Values from experiment

formula	standard entropy (experimental) [J/(mol K)]
V (bcc, 298.15 K)	29.708
Li (298 K)	29
As2O5 (298.15 K)	105.06
As2O3	107.1
SrCl2 (298.15 K)	114.85
Ti (α, 298.15 K)	30.759
Na2CO3(H2O)10 (298 K)	564
Na2O2 (P-62m, hexagonal, 298 K)	94.8
UO3 (298 K)	98.68
Bi2O3 (P21/c, α, 298 K)	151.5
BeF2 (α quartz, 298 K)	53.3
Co(NH3)6Cl3 (monoclinic)	255